Experimental results

composition, source, monoclinic angle β [°]
Ca2Al(OH)7(H2O)3 (hydrocalumite), experimental, 111
Ca3(NH4)2(P2O7)2(H2O)6, experimental, 92.47